Laboratory data

[measured] GaN (direction not distinguished): static permittivity = 9
[measured] Sr0.5Ba0.5Nb2O6 (constant strain (clamped), along c): static permittivity = 286
[measured] TiO2 (film): static permittivity = 50
[measured] Ni(NH4)2(SO4)2(H2O)6 (along c): static permittivity = 5.1
[measured] BaTiO3 (amorphous, film, sputtered film): static permittivity = 16
[measured] Ba10Mg0.25Ta7.9O30 (ceramic, microwave frequency): static permittivity = 28
[measured] MgO (microwave, 77 K): static permittivity = 9.9
[measured] Pb0.6Ba0.4Nb2O6 (ceramic, poled, constant stress, along poling axis): static permittivity = 1500
[measured] Ba3Zn0.4Co0.6NbTaO9 (ceramic, perovskite, microwave frequency, over 95.5% dense): static permittivity = 34
[measured] CdSe (along c): static permittivity = 9.4
[measured] Mg3Si2O5(OH)4 (serpentine, natural mineral): static permittivity = 11
[measured] BaTiO3: static permittivity = 1600